Measured properties

Sr0.67Ca0.33LaMnTiO6 (distorted perovskite) by measurement -> Curie-Weiss temperature 105 K
PrRu4Sb12 (Im-3, filled skutterudite, Curie-Weiss fit above 50 K) by measurement -> Curie-Weiss temperature -11 K
GdAg by measurement -> Curie-Weiss temperature -82 K
HoH2.93 (hexagonal, hcp Ho sublattice) by measurement -> Curie-Weiss temperature -8 K
Bi0.75Pb0.25Fe0.5Cr0.25Ti0.25O3 (ceramic, double perovskite) by measurement -> Curie-Weiss temperature -400 K
Mn2SiO4 (Pnma, orthorhombic) by measurement -> Curie-Weiss temperature -163 K
Tb (α, polycrystalline or average) by measurement -> Curie-Weiss temperature 224 K
CrSb (P63/mmc, NiAs type) by measurement -> Curie-Weiss temperature -550 K
RbMnCl3 by measurement -> Curie-Weiss temperature -210 K
Y3CoNi12B2 by measurement -> Curie-Weiss temperature 76 K
Sc2FeIr5B2 by measurement -> Curie-Weiss temperature 241 K
CePt2 by measurement -> Curie-Weiss temperature -25 K
Na2MgFeF7 by measurement -> Curie-Weiss temperature 0 K
Fe2O3 (α, rhombohedral) by measurement -> Curie-Weiss temperature -2940 K
CeRh2Ge2 (I4/mmm, ThCr2Si2 type) by measurement -> Curie-Weiss temperature -25 K
BaFeF5 by measurement -> Curie-Weiss temperature -78 K
ZnFeF5(H2O)2 (powder, Curie-Weiss fit 200-300 K) by measurement -> Curie-Weiss temperature -182 K
GdIn3 (Pm-3m, AuCu3 type) by measurement -> Curie-Weiss temperature -85 K
Pr0.75Na0.25Mn0.9Fe0.1O3 (polycrystal, 1/chi extrapolated to zero, in 1 T field) by measurement -> Curie-Weiss temperature 106 K
Tb0.8Gd0.2Al2 by measurement -> Curie-Weiss temperature 120 K
CuK2Cl4(H2O)2 by measurement -> Curie-Weiss temperature 1.2 K
LaSrFe0.2Ni0.8O4 (powder, K2NiF4 type, Curie-Weiss fit above 300 K) by measurement -> Curie-Weiss temperature -600 K
SmMnO3 (approximate, linear region near 70 K only) by measurement -> Curie-Weiss temperature -15 K
EuFe4Sb12 (Im-3, filled skutterudite) by measurement -> Curie-Weiss temperature -18 K